Values from experiment

When Ba(Sc0.67W0.33)O3 (Fm-3m, (NH4)3FeF6 structure, ordered perovskite) is measured, the unit cell is a = 8.24 Å. When Cu3VS4 (H2_4 type) is measured, the unit cell is a = 5.38 Å.